composition	zone-centre LO phonon (measured) [cm⁻¹]
KCl (Fm-3m, NaCl structure)	212
AlN (P63mc, wurtzite, A1)	894